Values from experiment

When Al2(SeO4)3(H2O)18 (298.15 K) is measured, the formation enthalpy is -7970 kJ/mol.
Researchers measured ReBr3 (298 K) and found that its formation enthalpy is -167 kJ/mol.
When SbCl3 (298 K) is measured, the formation enthalpy is -381 kJ/mol.
When KF (298 K) is measured, the formation enthalpy is -568 kJ/mol.
When NbNi is measured, the formation enthalpy is -45 kJ/mol.
Researchers measured NiS (P63/mmc, NiAs type, 298 K) and found that its formation enthalpy is -93 kJ/mol.
When Fe(OH)2 (trigonal) is measured, the formation enthalpy is -574 kJ/mol.
Researchers measured KBF4 (orthorhombic, 298 K) and found that its formation enthalpy is -1880 kJ/mol.
When CaSO3(H2O)2 (298 K) is measured, the formation enthalpy is -1760 kJ/mol.
When LiH2PO4 (298 K) is measured, the formation enthalpy is -1590 kJ/mol.
Researchers measured CaCl2 and found that its formation enthalpy is -799 kJ/mol.
Researchers measured Sc2O3 (298 K) and found that its formation enthalpy is -1920 kJ/mol.
Researchers measured SnS (herzenbergite, 298 K) and found that its formation enthalpy is -106 kJ/mol.
Researchers measured NaAlSi2O6 (C2/c, jadeite, 298 K) and found that its formation enthalpy is -3030 kJ/mol.
Researchers measured CsBO2 and found that its formation enthalpy is -966 kJ/mol.
Researchers measured Ce2O3 (298 K) and found that its formation enthalpy is -1800 kJ/mol.